{"formula": "RbTiOPO4 (d31)", "source": "experimental", "second-harmonic coefficient [pm/V]": 2}
{"formula": "K3Li2Nb5O15 (tetragonal, d33)", "source": "experimental", "second-harmonic coefficient [pm/V]": 10.5}
{"formula": "KNbO3 (at 1064.2 nm, d33, point group mm2)", "source": "experimental", "second-harmonic coefficient [pm/V]": -19.58}
{"formula": "LiB3O5 (d22, principal dielectric axes)", "source": "experimental", "second-harmonic coefficient [pm/V]": 0.04}
{"formula": "KNbO3 (orthorhombic, d33)", "source": "experimental", "second-harmonic coefficient [pm/V]": -20.6}
{"formula": "TeO2 (at 1064 nm, tetragonal, d14)", "source": "experimental", "second-harmonic coefficient [pm/V]": 0.41}
{"formula": "BaB2O4 (at 1064 nm, β, d33, absolute value)", "source": "experimental", "second-harmonic coefficient [pm/V]": 0.04}
{"formula": "LiNbO3 (R3c, d22)", "source": "experimental", "second-harmonic coefficient [pm/V]": 2.6}
{"formula": "Ag3AsS3 (largest phase-matchable coefficient)", "source": "experimental", "second-harmonic coefficient [pm/V]": 9}
{"formula": "Ba2NaNb5O15 (d33)", "source": "experimental", "second-harmonic coefficient [pm/V]": -16.5}
{"formula": "CdTe (at 1548 nm, d132)", "source": "experimental", "second-harmonic coefficient [pm/V]": 73}
{"formula": "RbH2PO4 (at 1064.2 nm, d36)", "source": "experimental", "second-harmonic coefficient [pm/V]": 0.38}